Measured properties

| composition | unit cell, experimental |
|---|---|
| Cu7.9SiS5.9Cl0.1 (orthorhombic) | a = 6.994 Å, b = 6.904 Å, c = 9.773 Å |
| PbNb2O6 (tetragonal non-polar, above the Curie temperature) | a = 12.46 Å, c = 3.907 Å |
| Sc (P63/mmc, hcp) | a = 3.309 Å, c = 5.255 Å |
| Tl8Nb22O59 (R-3m, rhombohedral) | a = 7.51 Å, c = 43.29 Å |
| KFeS2 (mC16) | a = 7.05 Å, b = 11.28 Å, c = 5.4 Å |
| SmTe (Fm-3m, cubic) | a = 6.594 Å |
| AgInS2 (P63mc, wurtzite, high-temperature form) | a = 4.129 Å, c = 6.687 Å |
| LuB100 (cubic) | a = 23.412 Å |